Measured properties

Cs2RbPdF6 (I4/mmm, tetragonal, F-centred cell (F4/mmm setting), 298 K) by measurement -> unit cell a = 9.06 Å, c = 9.57 Å
Al70Co15Ni15 (decagonal quasicrystal, period along tenfold axis, rounded, along c) by measurement -> unit cell c = 4 Å
HoB2 (hexagonal) by measurement -> unit cell a = 3.281 Å, c = 3.811 Å
La2CuO4 (orthorhombic, 298 K) by measurement -> unit cell a = 5.354 Å, b = 13.153 Å, c = 5.401 Å
CuHo3.33Pb1.5S7 (monoclinic) by measurement -> unit cell a = 13.047 Å, b = 3.946 Å, c = 12.09 Å
IrSi (MnP type) by measurement -> unit cell a = 5.558 Å, b = 6.273 Å, c = 3.211 Å
La2Cu2O5 by measurement -> unit cell c = 27.978 Å
Al2TiO5 by measurement -> unit cell a = 9.429 Å, b = 9.636 Å, c = 3.591 Å
Ga0.903Sb0.097N (P63mc, film, wurtzite) by measurement -> unit cell a = 3.21 Å, c = 5.22 Å
LiNbO3 by measurement -> unit cell a = 5.112 Å, c = 13.816 Å
K2SO4 (arcanite, 298 K) by measurement -> unit cell a = 5.772 Å, b = 10.072 Å, c = 7.483 Å
Ni2GeO4 (Fd-3m, spinel) by measurement -> unit cell a = 8.2 Å
CsCl (Fm-3m, β (rock salt), above 730 K) by measurement -> unit cell a = 7.11 Å
LaScO3 (film, epitaxial film, a and b not distinguished) by measurement -> unit cell a = 5.84 Å, b = 5.84 Å
Ho5B2C5 by measurement -> unit cell a = 8.033 Å, c = 10.812 Å
(H3O)Fe3(HPO4)2(H2PO4)6(H2O)4 by measurement -> unit cell a = 16.797 Å, b = 9.528 Å, c = 17.609 Å
Pb31Cu24Cl62(OH)48 (I4/mmm, pseudoboleite) by measurement -> unit cell a = 15.24 Å, c = 30.74 Å
Np (α, orthorhombic, 298 K) by measurement -> unit cell a = 4.73 Å, b = 4.9 Å
TiAl3 (I4/mmm, D0_22 type, larger face-centred cell) by measurement -> unit cell a = 5.436 Å
Pb(Fe0.67W0.33)O3 (Pm-3m, perovskite) by measurement -> unit cell a = 3.984 Å
Ca1.11Mn0.89(CO3)2 (R-3, kutnahorite, natural, substantially ordered) by measurement -> unit cell a = 4.894 Å, c = 16.5 Å
TeO2 (tellurite) by measurement -> unit cell a = 12.035 Å, b = 5.464 Å, c = 5.607 Å
Fe1.6SiO4 (laihunite-3M, monoclinic with unique axis a, alpha 91.0 deg) by measurement -> unit cell a = 4.805 Å, b = 10.189 Å, c = 17.403 Å
WO3 (γ (monoclinic), phase stable 17 to 320 C) by measurement -> unit cell a = 7.301 Å, b = 7.538 Å, c = 7.689 Å